Experimental results

| formula | cohesive energy [kcal/mol], measured |
|---|---|
| Ne (solid, at 298.15 K or the melting point, not 0 K) | 0.5 |
| Fe (heat of atomization) | 96.68 |
| Hf (heat of atomisation) | 150 |
| Al (heat of atomisation) | 77.5 |
| Co (enthalpy of atomization at 298.15 K, 298 K) | 101.6 |
| Cu (standard enthalpy of atomisation) | 81.5 |
| Al (0 K) | 77.44 |
| Se (heat of sublimation to monatomic gas, 298 K) | 54.3 |
| Tm (atomization enthalpy at 298 K, 298 K) | 55.5 |
| Hf (0 K) | 146 |
| Co (heat of formation of gaseous atoms) | 101 |
| Ti (standard enthalpy of sublimation at 298 K, 298.15 K) | 113.2 |